(NH4)2MnF5 (Pnma, antiferromagnetic chains, weak ferromagnetic interaction between chains) by measurement -> magnetic order antiferromagnetic
DyNi2B2C (zero and low field, below metamagnetic transition) by measurement -> magnetic order antiferromagnetic
NaPrMnWO6 (P21) by measurement -> magnetic order antiferromagnetic
Fe3Al by measurement -> magnetic order ferromagnetic
ErCo2Si2 by measurement -> magnetic order antiferromagnetic
K2FeF5(H2O) by measurement -> magnetic order antiferromagnetic
Co3AlC0.5 (E2_1') by measurement -> magnetic order ferromagnetic
Nd2Fe14BH3.2 by measurement -> magnetic order ferromagnetic
CrF2 by measurement -> magnetic order antiferromagnetic
GdI2 by measurement -> magnetic order ferromagnetic
TbAl (Pbcm, non-collinear) by measurement -> magnetic order antiferromagnetic
Tl2Mn2O7 (Fd-3m, pyrochlore) by measurement -> magnetic order ferromagnetic